Measured properties

compound	not stated hardness (lab-measured) [GPa]
TiB2 (ceramic, hot hardness, 1073 K)	5.3
HfB2 (hot hardness, 1173 K)	6